Reported measurements

- Al (Fm-3m, fcc, 4.4-15.1 at% Zn, for Zn): activation energy of diffusion (measured) 26 kcal/mol
- Ag0.5Au0.5 (for Au, 973 to 1273 K): activation energy of diffusion (measured) 44 kcal/mol